Values from experiment

composition	elastic constant C11 (experimental) [GPa]
HoNi2B2C (I4/mmm, 77 K)	294.7
TiO2 (P42/mnm, rutile, 373 K)	267.4
PbSe (cubic)	124
CdSe (hexagonal, point group 6mm)	74.1
NaCl (298 K)	49.6
Pb	50.3
Gd3Ga5O12 (Ia-3d, garnet, sample labelled [110], 293 K)	285.9
Bi12GeO20	128.48
HfV2 (Fd-3m, Laves C15, 200 K)	128
Zr0.75Nb0.25 (Im-3m, bcc, 300 K)	120.5
KF (Fm-3m, rock salt)	65.8
Dy (P63/mmc, hcp, 298 K)	74.7
Ho (P63/mmc, α, hcp, adiabatic, 300 K)	76.12
InSb (cubic, adiabatic, 298 K)	67
MgO (periclase, 298 K)	286
LiCl (cubic, 295 K)	49.27
Sr8Ga16Ge30 (clathrate, 298 K)	100
LiF (298 K)	113.97
AgMg (beta', 200 K)	85.35
KI (293 K)	26.7
Ti0.7242Nb0.2382Zr0.0197Ta0.0066O0.0112 (Im-3m, β (bcc), composition converted from wt%)	124
GaP (293 K)	142
Eu3Fe5O12 (Ia-3d, garnet)	251
Si (pure, 298 K)	165.64